Laboratory data

composition	heat capacity (measured) [J/(mol K)]
SiO2 (300 K)	42
LiBr (fcc, 298 K)	48
Ca2V2O7 (296.03 K)	209
Au (moderate temperatures, up to 400 F)	25